Laboratory data

Experiments find that Pt(NH3)2ClNO2 (at 589 nm, trans isomer, least principal value) has a refractive index of 1.764.